compound, source, heat capacity [J/(mol K)]
PrNi5 (298.15 K), experimental, 161
"CaSO4(H2O)2 (gypsum, mean over range, 273 to 373 K)", experimental, 190
"WC (hexagonal, 293 K)", experimental, 35
Sb2S3 (298 K), experimental, 120
UAsS (298.15 K), experimental, 81
"BaCO3 (II, witherite, 298 K)", experimental, 85
"B (R-3m, β-B, 298 K)", experimental, 11
"Mg (hexagonal, 293 K)", experimental, 25
K (298.15 K), experimental, 30
As2S3 (298 K), experimental, 116
CsHF2 (298 K), experimental, 87
ZnAl2O4 (298 K), experimental, 119
Al2SiO5 (298 K), experimental, 123
"C (graphite, 298 K)", experimental, 8.8
"H2O (ice, 271 K)", experimental, 38
Ag2Se (295.3 K), experimental, 83